In the laboratory, NaMg3Al6(OH)4B3O9Si6O18 (at 589 nm, tourmaline, along c) shows a refractive index of 1.628.
According to lab measurements, BeSO4(H2O)4 (at 656 nm, along c) has a refractive index of 1.4299.